Measured properties

As measured, GdCa4O(BO3)3 (along X (dielectric axis), 353 K) is found to have a thermal conductivity of 2.016 W/(m K).
ZrN (cubic) was studied experimentally, and its thermal conductivity equals 20.1 W/(m K).
As measured, BeO (unirradiated, density 3006 kg/m3, 373 K) is found to have a thermal conductivity of 197 W/(m K).
As measured, SiO2 (amorphous, 1273 K) is found to have a thermal conductivity of 2.51 W/(m K).